Values from experiment

formula & method & Néel temperature [K] \\
\hline
HoNi2B2C (approximate) & experiment & 5.2 \\
CsNiCl3 (upper of two transitions) & experiment & 4.9 \\
Er (hcp (α)) & experiment & 80 \\
GdCrO3 (lower of two ordering transitions) & experiment & 2.4 \\